Experimental results

compound	unit cell (experimental)
CaAl2Si4O12(H2O)2 (wairakite, natural mineral, monoclinic pseudo-cubic)	a = 13.65 Å, b = 13.66 Å, c = 13.56 Å
InAlCdO4 (R-3m, (1,1)-type)	a = 3.32 Å